Laboratory data

TiO2 (P42/mnm, rutile, 298 K) by measurement -> standard entropy 50.6 J/(mol K)